Reported measurements

Experiment gives SiC (ceramic, hot-pressed, typical value, 873 K) a thermal conductivity of 51 W/(m K).
Experiments find that C (polycrystal, diamond, HPHT synthetic, 298 K) has a thermal conductivity of 550 W/(m K).
Experiment gives Ti (α, hcp, 300 K) a thermal conductivity of 22 W/(m K).
Experiments find that Y (hexagonal) has a thermal conductivity of 15 W/(m K).
Experiment gives Rb a thermal conductivity of 58 W/(m K).
Experiment gives TiN (cubic, 293 K) a thermal conductivity of 38 W/(m K).
Experiments find that C (graphite, pyrolytic graphite, perpendicular to layers, along c, 300 K) has a thermal conductivity of 10 W/(m K).
Experiments find that Al2O3 (R-3c, α, corundum (ruby), ruby, about 0.05% Cr2O3, 293 K) has a thermal conductivity of 42 W/(m K).